Laboratory data

[measured] CsH2AsO4 (extrapolated onset): ferroelectric Curie temperature = 139.2 K
[measured] Pb2KNb5O15: ferroelectric Curie temperature = 723 K
[measured] KTa0.63Nb0.37O3 (cubic to tetragonal, first order): ferroelectric Curie temperature = 282 K
[measured] BaTi0.97Ge0.03O3 (P4mm, ceramic, tetragonal perovskite): ferroelectric Curie temperature = 399.4 K
[measured] RbH2PO4: ferroelectric Curie temperature = 145 K
[measured] SrTiO3 (oxygen-18 isotope-substituted, SrTi(18O)3): ferroelectric Curie temperature = 25 K
[measured] GeTe (cubic to rhombohedral transition): ferroelectric Curie temperature = 700 K
[measured] CdTiO3 (ceramic, perovskite): ferroelectric Curie temperature = 85 K
[measured] BaTiO3 (perovskite): ferroelectric Curie temperature = 380 K
[measured] Ba2.22Na0.56Nb5O15 (tungsten bronze): ferroelectric Curie temperature = 798 K
[measured] K3Li2Nb5O15 (tungsten bronze): ferroelectric Curie temperature = 693 K
[measured] Bi2NiMnO6 (distorted double perovskite, synthesised at 6 GPa): ferroelectric Curie temperature = 485 K